Reported measurements

In the laboratory, CoCl2 (hexagonal layer) shows a Néel temperature of 25 K.
According to lab measurements, Cr0.9955V0.0045 has a Néel temperature of 268 K.
According to lab measurements, (N2H5)2Mn(SO4)2 (powder) has a Néel temperature of 2.09 K.
In the laboratory, Gd2Ti2O7 (Fd-3m, pyrochlore, upper of two magnetic transitions) shows a Néel temperature of 1.045 K.
In the laboratory, HoMnO3 (Ho sublattice ordering) shows a Néel temperature of 4.6 K.
According to lab measurements, KO3 has a Néel temperature of 20 K.
In the laboratory, Er3Al2 shows a Néel temperature of 9 K.
In the laboratory, Ca2LuRuO6 (double perovskite) shows a Néel temperature of 14 K.
In the laboratory, LaMnO3 (orthorhombic perovskite) shows a Néel temperature of 141 K.
In the laboratory, TbPO4 shows a Néel temperature of 2.28 K.
In the laboratory, K2FeO4 shows a Néel temperature of 3.6 K.
According to lab measurements, Nd1.5Ba1.5Cu3O6.88 (Cu sublattice ordering) has a Néel temperature of 390 K.